## K2BeC60 (fcc, nominal composition, KCl by-product present)
Lab-measured results
superconducting temperature: 13 K

## Y0.9Gd0.1Ba2Cu3O7 (polycrystal, onset, unirradiated; oxygen content nominal)
Lab-measured results
superconducting temperature: 90.9 K

## Bi1.9Pb0.3Sr1.6Ca1.9Cu3.4O10 (polycrystal)
Lab-measured results
superconducting temperature: 110 K

## Bi3Fe (monoclinic)
Lab-measured results
superconducting temperature: 1 K